BeO (P63mc, wurtzite) was studied experimentally, and its exciton binding energy equals 175 meV. Cu2O (Rydberg energy from np series of yellow exciton, 4.2 K) was studied experimentally, and its exciton binding energy equals 92 meV. ZnSe was studied experimentally, and its exciton binding energy equals 19 meV. As measured, ZnO (bulk, typical value) is found to have an exciton binding energy of 60 meV.